| Compound | Band gap (eV) |
|---|---|
| ZnDy2S4 | 3.1 |
| TaS3 | 0.14 |
| CsSbS6 | 2.25 |
| Dy4GaSbS9 | 2.58 |